Reported measurements

Q: What monoclinic angle β has been measured for Re3P4 (Fe3Se4 type)?
A: 114.07 °.

Task: give the experimental result for Sr3UO6.
Answer: monoclinic angle β 90.2 °

Task: give the experimental result for CoSb2 (CoSb2 type, monoclinic).
Answer: monoclinic angle β 118.2 °

Task: give the experimental result for Sr9In(PO4)7 (monoclinic, low-temperature modification, 300 K).
Answer: monoclinic angle β 114.73 °